Th (295 K) was studied experimentally, and its resistivity equals 16 μΩ cm.

Cu0.7Zn0.3 (annealed brass, 295 K) was studied experimentally, and its resistivity equals 6.6 μΩ cm.

As measured, Ag0.397Pd0.603 (300 K) is found to have a resistivity of 42 μΩ cm.

Mo2B5 (298 K) was studied experimentally, and its resistivity equals 26 μΩ cm.

HfN was studied experimentally, and its resistivity equals 28 μΩ cm.

As measured, W (1000 K) is found to have a resistivity of 25 μΩ cm.

Zn (293 K) was studied experimentally, and its resistivity equals 5.9 μΩ cm.

Th (ideal, residual resistivity subtracted, 273 K) was studied experimentally, and its resistivity equals 14 μΩ cm.

W (ideal resistivity, 150 K) was studied experimentally, and its resistivity equals 2.1 μΩ cm.

As measured, Sb is found to have a resistivity of 44 μΩ cm.

Th (600 K) was studied experimentally, and its resistivity equals 39 μΩ cm.

Ni (273 K) was studied experimentally, and its resistivity equals 5.9 μΩ cm.

As measured, Cu (ideal, residual resistivity subtracted, 273 K) is found to have a resistivity of 1.6 μΩ cm.

Y (along c, 298 K) was studied experimentally, and its resistivity equals 36 μΩ cm.

FeTa3S6 (layered crystal, 298 K) was studied experimentally, and its resistivity equals 240 μΩ cm.

Nd (hexagonal, 293 K) was studied experimentally, and its resistivity equals 64 μΩ cm.

As measured, ZrC (cubic) is found to have a resistivity of 50 μΩ cm.

Fe0.651Ni0.349 was studied experimentally, and its resistivity equals 90 μΩ cm.

Au (298 K) was studied experimentally, and its resistivity equals 2.2 μΩ cm.

As measured, Cu (Fm-3m, fcc, 99.95% pure, 293 K) is found to have a resistivity of 1.7 μΩ cm.

As measured, Au (listed as electrical conductivity, near room temperature, 298 K) is found to have a resistivity of 2.3 μΩ cm.

Cu (773 K) was studied experimentally, and its resistivity equals 5.1 μΩ cm.

As measured, Re (573 K) is found to have a resistivity of 40 μΩ cm.

As measured, Pt0.916W0.084 (alloy wire, composition converted from percent taken as weight, 293 K) is found to have a resistivity of 62 μΩ cm.

As measured, Pt (given as conductivity, 273 K) is found to have a resistivity of 9.8 μΩ cm.

Au0.92Cd0.08 (disordered solid solution) was studied experimentally, and its resistivity equals 6.2 μΩ cm.

Rh (residual resistivity subtracted, 295 K) was studied experimentally, and its resistivity equals 4.8 μΩ cm.

Mg (printed as conductivity, 273 K) was studied experimentally, and its resistivity equals 3.9 μΩ cm.

Co (α, 273 K) was studied experimentally, and its resistivity equals 6.4 μΩ cm.

Hf (273 K) was studied experimentally, and its resistivity equals 33 μΩ cm.

Fe (conductivity) was studied experimentally, and its resistivity equals 9.7 μΩ cm.

As measured, Yb (Fm-3m, fcc, 298 K) is found to have a resistivity of 28 μΩ cm.